When CoSO4(H2O)7 (monoclinic, 298 K) is measured, the elastic constant C22 is 37.8 GPa.

Researchers measured Al2SiO5 (sillimanite) and found that its elastic constant C22 is 231.9 GPa.

When Mg2GeO4 (olivine, 298 K) is measured, the elastic constant C22 is 187 GPa.

When PbMg0.24Nb0.48Ti0.28O3 (PMN-28%PT, orthorhombic-type constants, constant electric field) is measured, the elastic constant C22 is 110 GPa.

Researchers measured Al4SiO8 (mullite, 298 K) and found that its elastic constant C22 is 234.9 GPa.

Researchers measured SrSO4 (celestite, 298 K) and found that its elastic constant C22 is 106.1 GPa.

Researchers measured Co2SiO4 (500 K) and found that its elastic constant C22 is 190.5 GPa.

Researchers measured NH4LiSO4 (II, 305.15 K) and found that its elastic constant C22 is 43.99 GPa.

When Ba2NaNb5O15 (orthorhombic 2mm) is measured, the elastic constant C22 is 247 GPa.

When S (orthorhombic, 298 K) is measured, the elastic constant C22 is 12.7 GPa.

Researchers measured Mn2SiO4 (300 K) and found that its elastic constant C22 is 165.5 GPa.

When Co2SiO4 (olivine, 298 K) is measured, the elastic constant C22 is 194.7 GPa.

When BaMgF4 (293 K) is measured, the elastic constant C22 is 81 GPa.

When ZnSO4(H2O)7 (orthorhombic, 298 K) is measured, the elastic constant C22 is 29.3 GPa.

Researchers measured KNO3 (293 K) and found that its elastic constant C22 is 30 GPa.

When MgSiO3 (perovskite, orthorhombic, adiabatic, 298 K) is measured, the elastic constant C22 is 525 GPa.